Measured properties

As measured, V is found to have a Debye temperature of 380.15 K.
Fe (polycrystal, from room-temperature elastic constants, elastic, 298 K) was studied experimentally, and its Debye temperature equals 467 K.
As measured, Al55Li35.8Cu9.2 (Frank-Kasper-type icosahedral quasicrystal, calorimetric) is found to have a Debye temperature of 341 K.
ZnSnAs2 (chalcopyrite, calorimetric, 290 K) was studied experimentally, and its Debye temperature equals 232 K.
V3Ga0.5Sn0.5 (beta-W, Debye fit to 119Sn thermal shift; differs from recoil-free-fraction value) was studied experimentally, and its Debye temperature equals 340 K.
As measured, CrB2 (low temperature, acoustic modes only convention, calorimetric) is found to have a Debye temperature of 690 K.
Mo (average value) was studied experimentally, and its Debye temperature equals 375 K.
La1.8Sr0.2CuO4 (from T^3 term at 1.5-9 K; oxygen-deficient, O4-δ, calorimetric) was studied experimentally, and its Debye temperature equals 376 K.